Q: What bond length has been measured for BaO2 (I4/mmm, CaC2 type, for Ba-O)?
A: 2.7 Å.

Q: What bond length has been measured for BaTiO3 (tetragonal perovskite, shortest Ba-O distance, for Ba-O)?
A: 2.8 Å.

Task: give the experimental result for CeB6 (for Ce-B, 298 K).
Answer: bond length 3 Å

Task: give the experimental result for TeF4 (short primary bond, for Te-F).
Answer: bond length 1.9 Å

Task: give the experimental result for PdP2 (C2/c, monoclinic, shorter of two distances, for P-P).
Answer: bond length 2.2 Å

Task: give the experimental result for Zn3In2S6 (Zn3In2S6 type, octahedral In, for In-S).
Answer: bond length 2.6 Å

Q: What bond length has been measured for C (Fd-3m, diamond, crystalline, for C-C)?
A: 1.5 Å.

Q: What bond length has been measured for Nd2(OH)4SO4(H2O)2 (powder, shortest rare earth-hydroxyl oxygen distance, for Nd-O)?
A: 2.4 Å.

Task: give the experimental result for CaCO3 (Pnma, aragonite, shortest of nine Ca-O distances, for Ca-O).
Answer: bond length 2.4 Å

Q: What bond length has been measured for Rb9O2 (shortest, within Rb9O2 cluster, for Rb-Rb)?
A: 3.5 Å.

Task: give the experimental result for In (tetragonal A6, for In-In, 298 K).
Answer: bond length 3.3 Å

Task: give the experimental result for Al(OH)3 (mean metal-oxygen distance in coordination shell, for Al-O).
Answer: bond length 1.9 Å

Q: What bond length has been measured for YbPtP (P-6m2, AlB2-type, for Pt-P)?
A: 2.4 Å.

Q: What bond length has been measured for TiO2 (Pbcn, TiO2 II, high-pressure phase (40 kbar, 450 C), for Ti-O)?
A: 1.9 Å.

Task: give the experimental result for Rb (bcc, for Rb-Rb).
Answer: bond length 4.8 Å

Task: give the experimental result for Bi3Mn4O12(NO3) (P3, powder, Mn(2)-O(2), for Mn-O).
Answer: bond length 2 Å

Task: give the experimental result for Mg2SiO4 (modified spinel (β), average over polyhedra, for Si-O, 298 K).
Answer: bond length 1.7 Å

Q: What bond length has been measured for Mg2SiO4 (Pnma, forsterite, Mg2-O1, for Mg-O)?
A: 2.2 Å.

Q: What bond length has been measured for VOSO4(H2O)5 (short vanadyl V=O bond, for V-O)?
A: 1.6 Å.

Task: give the experimental result for MnS (F-43m, sphalerite (B3), for Mn-S).
Answer: bond length 2.4 Å

Task: give the experimental result for Ca3Fe2Si3O12 (Ia-3d, andradite (garnet), shorter of two Ca-O distances, for Ca-O).
Answer: bond length 2.4 Å

Q: What bond length has been measured for KAlSi3O8 (P-1, microcline, mean over T2(0) tetrahedron, for Si-O)?
A: 1.6 Å.

Q: What bond length has been measured for OsAs2 (Pnnm, marcasite/loellingite type, two of the six cation-anion bonds, for Os-As, 298 K)?
A: 2.5 Å.

Task: give the experimental result for CdPd3O4 (Pm-3n, powder, NaxPt3O4 type, for Pd-O).
Answer: bond length 2 Å